Measured properties

formula & method & cohesive energy [eV per atom] \\
\hline
TiO2 (P42/mnm, rutile) & experiment & 6.63 \\
Ti (sublimation energy) & experiment & 4.855 \\
Cu & experiment & 3.49 \\
Be (heat of atomization) & experiment & 3.33 \\
B (sublimation energy) & experiment & 5.73 \\
Sc (hcp) & experiment & 3.9 \\
S (0 K) & experiment & 2.85 \\
Na (bcc) & experiment & 1.13 \\
Nb & experiment & 7.96 \\
Re (hexagonal) & experiment & 8.03 \\
Ti (sublimation enthalpy at 298 K, 298 K) & experiment & 4.9 \\
CoBr2 & experiment & 2.99 \\
Ge (Fd-3m, diamond, 0 K) & experiment & 3.85 \\
P & experiment & 3.3 \\
HfN (cubic, atomization energy from thermochemical data at 298 K, 298 K) & experiment & 7.57 \\
Pb (fcc) & experiment & 2.03 \\